Reported measurements

- RbZn(HSeO3)2Cl (monoclinic): unit cell (measured) a = 6.48 Å, b = 6.11 Å, c = 10.74 Å
- CuSO4(H2O)5 (triclinic cell): unit cell (measured) a = 6.11 Å, b = 10.71 Å, c = 5.96 Å
- YbCe2S4 (I-43d, Th3P4 type): unit cell (measured) a = 8.59 Å
- MnAs (P63/mmc, B8, approximate composition): unit cell (measured) a = 3.72 Å, c = 5.7 Å
- As4S5 (uzonite): unit cell (measured) a = 7.94 Å, b = 8.08 Å, c = 7.1 Å
- Rh3Nb (Pm-3m, L1_2): unit cell (measured) a = 3.87 Å
- Ho2Ni3B6 (298 K): unit cell (measured) b = 8.67 Å
- AlOOH (diaspore): unit cell (measured) a = 4.4 Å, b = 9.43 Å, c = 2.84 Å
- Pr8CoGa3 (Pr8CoGa3 type): unit cell (measured) a = 10.49 Å, c = 6.91 Å
- SrC2 (tetragonal, face-centred tetragonal cell, phase stable -90 to 370 C): unit cell (measured) a = 5.82 Å, c = 6.69 Å
- RbCuCoF6 (Fd-3m, RbNiCrF6 type): unit cell (measured) a = 10.17 Å
- Li2BeSiO4 (γ): unit cell (measured) a = 6.85 Å, b = 6.93 Å, c = 6.12 Å
- CuB24: unit cell (measured) a = 10.98 Å, c = 23.93 Å
- Cr0.88S (hexagonal Cr1-xS type): unit cell (measured) a = 3.47 Å, c = 5.77 Å
- Zn3(VO4)2 (powder, orthorhombic): unit cell (measured) a = 8.29 Å, b = 11.52 Å, c = 6.09 Å
- Pr2Ru3Ge5 (U2Co3Si5 type): unit cell (measured) a = 9.93 Å, b = 12.47 Å, c = 5.85 Å
- ErMnO2.95 (P63cm, hexagonal, LuMnO3 type, prepared at 1400 °C, air-quenched): unit cell (measured) a = 6.11 Å, c = 11.41 Å
- Hf3Sb (I-4, powder, Fe3P type): unit cell (measured) a = 11.19 Å, c = 5.64 Å
- NiSO4(H2O)6 (nickelhexahydrite): unit cell (measured) a = 9.88 Å, b = 7.23 Å, c = 24.13 Å
- Fe4N (P-43m, cubic): unit cell (measured) a = 3.79 Å
- Cu0.19Pb2.22Sb1.17Bi0.62S5 (jaskolskiite): unit cell (measured) a = 11.33 Å, b = 19.87 Å, c = 4.1 Å
- Na2Te (Fm-3m, CaF2 type): unit cell (measured) a = 7.33 Å
- BaCrO3 (4H layered hexagonal): unit cell (measured) a = 5.66 Å, c = 9.36 Å
- In2Se3 (film, high-temperature hP30, wurtzite superstructure): unit cell (measured) a = 7.11 Å, c = 19.3 Å
- CeNb3O9 (A-site-deficient perovskite, orthorhombic, high-temperature form): unit cell (measured) a = 3.9 Å, b = 3.92 Å, c = 7.88 Å
- MnUF6(H2O)3 (monoclinic): unit cell (measured) a = 12.37 Å, b = 6.98 Å, c = 8.06 Å
- Ir3Si4 (powder, Rh3Si4 type): unit cell (measured) c = 5.77 Å
- Cu2SnS3 (cubic (disordered), 300 K): unit cell (measured) a = 5.45 Å
- Tl1.7Ba2Ca1.06Cu2.32O8 (tetragonal, unspecified oxygen excess): unit cell (measured) a = 3.86 Å, c = 29.39 Å
- BeBr2 (orthorhombic): unit cell (measured) a = 10.32 Å, b = 5.52 Å, c = 5.54 Å
- Zr2.86(N0.88O0.12)4 (I-43d, cubic Th3P4 type): unit cell (measured) a = 6.75 Å
- SmCo3B2 (P6/mmm, 298 K): unit cell (measured) a = 5.1 Å